compound	resistivity (measured) [μΩ cm]
Fe0.105Ni0.895 (polycrystal, 400 K)	18.9
In (77 K)	1.6
Ni0.780Fe0.215Ta0.005 (composition converted from weight percent, balance Fe)	22
VB2 (hexagonal)	16
Fe3Si (polycrystal, sintered)	50
Ni4Mo (polycrystal, fully long-range ordered, cooled at 1 C/min, 298 K)	48
Al (commercial purity, 293 K)	2.8
Cu0.83Pd0.17 (Fm-3m, disordered fcc (A1), phonon part only, residual resistivity subtracted, 298 K)	1.4
Co (573 K)	19.78
Ga (orthorhombic, near room temperature, exact temperature unclear, along b)	7.85
Ni (273 K)	6.58
Ta (bcc, 293 K)	12.2
SmFeAsO (P4/nmm, polycrystal, ZrCuSiAs type, sintered pellet, 300 K)	3200
Ni (773 K)	34.2
Tb (along c, 298 K)	101
C (polycrystal, graphite, HOPG, annealed at 3800 C, along a)	41
Mo (Im-3m, bcc, 295 K)	5.33
Ni0.814Fe0.127Nb0.058 (Nb-Permalloy, converted from wt.%)	75
Pt0.908Ru0.092 (nominal composition, converted from wt%)	31.5
Ce (Fm-3m, fcc, ideal resistivity, impurity part subtracted, 273.15 K)	74.8
Ni (291 K)	7.4
Cu (293 K)	1.673
V (Im-3m, bcc, 293 K)	19
Rh (600 K)	11.5